[experimental] Ni3Mo (D0a): unit cell = c = 4.45 Å